Reported measurements

AlAs (at 898 nm, at photon energy 1.38 eV) | experimental | refractive index 2.971
CdTe (at 3400 nm, 293 K) | experimental | refractive index 2.6902
BeO (at 589 nm, hexagonal, along c, 298 K) | experimental | refractive index 1.7342
AlPO4(H2O)2 (at 589 nm, greatest principal value) | experimental | refractive index 1.57